Measured properties

Zr (α, 298 K) | lab-measured | standard entropy 39.181 J/(mol K)
Ag2SO4 (298 K) | lab-measured | standard entropy 200.4 J/(mol K)